Experiment gives GaP (at 548 nm, at the bandgap wavelength) a refractive index of 3.452.
Experiment gives Si3N4 (at 589 nm, β, along c) a refractive index of 2.11.
Experiments find that ZnO (at 1000 nm, in the basal plane) has a refractive index of 1.944.
Experiment gives Sr0.6Ba0.4Nb2O6 (at 514.5 nm, tungsten bronze, along c) a refractive index of 2.33.
Experiment gives NH4HSO4 (at 589 nm) a refractive index of 1.482.
Experiments find that CsYb(SO4)2(H2O)4 (P21/c, at 435 nm, middle principal value) has a refractive index of 1.552.
Experiments find that Co (at 590 nm, in the basal plane) has a refractive index of 2.13.
Experiment gives K3Li2Nb5O15 (at 633 nm, tetragonal tungsten bronze, in the basal plane, 298 K) a refractive index of 2.277.
Experiment gives KAlSi2O6 (at 589 nm, leucite, low-temperature tetragonal β, along c) a refractive index of 1.509.
Experiments find that PbCO3 (at 589 nm, greatest principal value) has a refractive index of 2.078.
Experiments find that LiYF4 (at 1319 nm, in the basal plane) has a refractive index of 1.4466.
Experiment gives TeO2 (at 1064.2 nm, paratellurite, along c, 298 K) a refractive index of 2.3431.
Experiments find that SiO2 (amorphous, at 435.8 nm, vitreous silica, fused rock crystal) has a refractive index of 1.4668.
Experiments find that LiNbO3 (approximate) has a refractive index of 2.25.
Experiment gives KCl (at 59.32 nm) a refractive index of 1.06.
Experiments find that Be3Al2Si6O18 (P6/mcc, at 589 nm, beryl, natural emerald (Brumado, Brazil), Cr-bearing, along c) has a refractive index of 1.573.
Experiment gives NaBe4SbO7 (P63mc, at 486 nm, swedenborgite, along c) a refractive index of 1.7791.
Experiments find that Ca3Si2O7 (at 589 nm, middle principal value) has a refractive index of 1.645.
Experiments find that HIO3 (at 400 nm, α, greatest principal value, 293 K) has a refractive index of 2.0808.
Experiments find that Cs2PoCl6 (at 589 nm, cubic) has a refractive index of 1.86.
Experiments find that NaAlSi2O6 (C2/c, at 589 nm, jadeite, middle principal value) has a refractive index of 1.66.
Experiment gives FeAl2(PO4)2(OH)2 (at 589 nm, scorzalite, greatest principal value) a refractive index of 1.68.
Experiments find that Pd (at 443 nm) has a refractive index of 1.29.
Experiments find that Fe2(SO4)3(H2O)7 (at 589 nm, least principal value) has a refractive index of 1.572.